Laboratory data

[measured] CaTiO3 (α, 298 K): standard entropy = 22.41 cal/(mol K)
[measured] Ag (298 K): standard entropy = 10.2 cal/(mol K)
[measured] UBe13 (298 K): standard entropy = 41.5 cal/(mol K)
[measured] ZrO2 (α, monoclinic, 298.15 K): standard entropy = 12.04 cal/(mol K)